Laboratory data

| formula | work function [eV], measured |
|---|---|
| CdTe (F-43m, zincblende) | 4.86 |
| W ((111) face, bcc) | 4.41 |
| PrB6 (approximate) | 2.5 |
| Cu (Fm-3m, (111) face, fcc) | 4.95 |
| HgTe | 5.9 |
| W ((112) face) | 4.8 |
| As | 3.7 |
| Bi (mean of literature values) | 4.17 |
| Nb (Im-3m, (100) face, bcc) | 3.95 |
| Ag ((111) face) | 4.8 |
| Lu (relatively uncertain value) | 3.3 |
| Ga | 3.9 |
| Gd2O3 (effective thermionic work function, 1673 K) | 3.11 |
| Mo (Im-3m, bcc) | 4.6 |
| Ca (average of handbook values) | 2.86 |
| Fe | 4.67 |
| V (approximate, surface state affects value) | 4.11 |
| W ((116) face, Richardson value, A = 40 A/cm2/K2) | 4.29 |
| Ge (Fd-3m, diamond) | 4.66 |
| LaB6 (cubic, effective thermionic (Richardson) work function) | 2.66 |
| BaO (Fm-3m, NaCl type) | 1.2 |
| W | 4.47 |
| LaB6 ((100) face, approximate) | 2.5 |
| K (film, bcc, layer deposited on W(111)) | 2.15 |
| Nd (dhcp) | 3.3 |
| Al | 4.15 |
| Cr (surface abraded in Ar, relative to Hg at 4.52 eV, 298 K) | 4.38 |
| Ta (Richardson plot value with fitted A, 1400 to 1700 K) | 4.19 |
| Na (film, bcc, layer deposited on W(110)) | 2.45 |
| Sr (fcc) | 2.35 |
| Cu (clean surface in vacuum) | 4.65 |
| W (mean of literature values) | 4.53 |